Laboratory data

## C (Fd-3m, diamond, not from elastic moduli)
Experimental results
Debye temperature: 2250 K

## VO1.998 (from heat capacity at 50-100 K, calorimetric)
Experimental results
Debye temperature: 780 K

## LuGa3 (Pm-3m, AuCu3 type, Bloch-Grüneisen fit to resistivity, resistivity)
Experimental results
Debye temperature: 187 K

## Tl (from heat capacity at T near half the Debye temperature, calorimetric)
Experimental results
Debye temperature: 90 K

## Th (calorimetric)
Experimental results
Debye temperature: 163 K

## KCl (calculated from measured elastic constants, elastic)
Experimental results
Debye temperature: 246 K

## Ba8NiZn7Ge38 (clathrate)
Experimental results
Debye temperature: 233 K

## K (fit at T near theta/2, calorimetric)
Experimental results
Debye temperature: 100 K